Task: give the experimental result for Pu (C2/m, β, mean linear coefficient, 437 K).
Answer: linear thermal expansion coefficient 38 10⁻⁶/K